{"formula": "Al2O3 (ceramic, 273 to 473 K)", "source": "lab-measured", "linear thermal expansion coefficient [10⁻⁶/K]": 5}
{"formula": "TiO1.15 (powder, cubic, quenched from 1000 C, vacancy-containing, 293 to 333 K)", "source": "lab-measured", "linear thermal expansion coefficient [10⁻⁶/K]": 6.7}
{"formula": "AuZn (950 K)", "source": "lab-measured", "linear thermal expansion coefficient [10⁻⁶/K]": 23}
{"formula": "ZrW2O8 (P212121, γ, orthorhombic, axis average, metastable high-pressure phase, 20 to 300 K)", "source": "lab-measured", "linear thermal expansion coefficient [10⁻⁶/K]": -1}
{"formula": "Yb (fcc)", "source": "lab-measured", "linear thermal expansion coefficient [10⁻⁶/K]": 26}
{"formula": "Pt0.9Ir0.1 (1273 K)", "source": "lab-measured", "linear thermal expansion coefficient [10⁻⁶/K]": 12}
{"formula": "SiO2 (amorphous, fused quartz, 273 to 373 K)", "source": "lab-measured", "linear thermal expansion coefficient [10⁻⁶/K]": 0.5}
{"formula": "Ni0.47Cu0.53 (constantan, nominal 45% Ni, taken as weight percent, 298 K)", "source": "lab-measured", "linear thermal expansion coefficient [10⁻⁶/K]": 15}